Q: What cohesive energy has been measured for La (enthalpy of atomization)?
A: 427 kJ/mol.